Experimental results

KAlSi3O8 (microcline, 298 K) | experimental | elastic constant C25 -14.8 GPa